Experimental results

composition	activation energy of diffusion (experimental) [eV]
Si (neutral-vacancy component of diffusivity, for P)	3.66
HfO2 (ceramic, monoclinic, tracer diffusion in bulk, extrinsic vacancies from acceptor impurities, rounded value, for O)	0.5
KCl (vacancy-pair contribution, for Cl, 833 to 1033 K)	2.65
Ge (for Zn, 873 to 1173 K)	2.54
UO2 (Fm-3m, fluorite, self-diffusion, for O)	2.6
Ag (impurity diffusion, for Cu)	2
Si (mean of several measurements, above about 800 C, for B)	3.42
Si (for Si, 1128 to 1448 K)	4.65
Fe (Im-3m, α, for N, 773 to 1183 K)	0.81958
CaF2 (Fm-3m, fluorite, extrinsic, dopant unknown, for F)	0.36
ZnO (Na-implanted, trap-limited diffusion, for Na)	1.7
Ni (self-diffusion, for Ni)	2.8916
Ta (dilute limit, below 250 K, for H)	0.042
Ge (interstitial solute, for Li)	0.52
GaAs (substrate doping not reported, for Sn)	2.5
NaAlSi3O8 (albite, from two temperatures only, for Na, 1123 to 1213 K)	1.6522